The band gap of InPt3 is 0 eV, as it is metallic. For Ta3Pt, the band gap is zero. PuPt3 is a metallic conductor, and has no band gap. PtSc is metallic, so its band gap is 0 eV.